Values from experiment

## GaAs (acceptor, for Zn)
Experimental results
defect level above the valence band: 0.031 eV

## Ge (double acceptor, second ionization, for Mn)
Experimental results
defect level above the valence band: 0.37 eV

## Si (Cu-related hole trap, for Cu)
Experimental results
defect level above the valence band: 0.35 eV

## ZnO (acceptor, for Ag)
Experimental results
defect level above the valence band: 0.2 eV

## C (diamond, acceptor, substitutional, isolated, for B)
Experimental results
defect level above the valence band: 0.37 eV

## Si (p-type, dislocated crystal etched in copper solution; not substitutional Cu, for Cu-related centre (Cu*_DLTS))
Experimental results
defect level above the valence band: 0.185 eV

## GaN (film, Mg-related deep level, p-type, for Mg)
Experimental results
defect level above the valence band: 0.34 eV

## NiO (acceptor, on Ni site, approximate value, for Li)
Experimental results
defect level above the valence band: 0.3 eV

## Ge (Fd-3m, diamond, shallow acceptor, for In)
Experimental results
defect level above the valence band: 0.012 eV

## Si (donor, 0/+, substitutional, for Au)
Experimental results
defect level above the valence band: 0.35 eV

## Si (float zone, for dislocation)
Experimental results
defect level above the valence band: 0.35 eV

## GaN (P63mc, wurtzite, acceptor, Ga site, for Cd)
Experimental results
defect level above the valence band: 0.55 eV

## SiC (P63mc, 4H, acceptor, Si site, for B)
Experimental results
defect level above the valence band: 0.35 eV

## InP (hole trap activation energy, p-type, 1 MeV electron irradiated, for point defect-Zn complex)
Experimental results
defect level above the valence band: 0.52 eV

## AlN (film, acceptor, approximate, for Mg)
Experimental results
defect level above the valence band: 0.5 eV

## Ge (Fd-3m, diamond, acceptor, for B)
Experimental results
defect level above the valence band: 0.011 eV